{"formula": "GaAs (thick diode, with Al)", "source": "measured", "Schottky barrier for electrons [eV]": 0.85}
{"formula": "Si (n-type, with Ca, 300 K)", "source": "measured", "Schottky barrier for electrons [eV]": 0.4}
{"formula": "GaAs ((110) face, n-type, UHV-cleaved, metal deposited in situ, with Cr)", "source": "measured", "Schottky barrier for electrons [eV]": 0.67}
{"formula": "SiC (P63mc, (0001) face, 4H, n-type, Si face, with Ni, 300 K)", "source": "measured", "Schottky barrier for electrons [eV]": 1.6}